[lab-measured] Fe (Im-3m, α, 500 K): linear thermal expansion coefficient = 14.4 10⁻⁶/K
[lab-measured] Si3N4 (ceramic, hot-pressed): linear thermal expansion coefficient = 3.5 10⁻⁶/K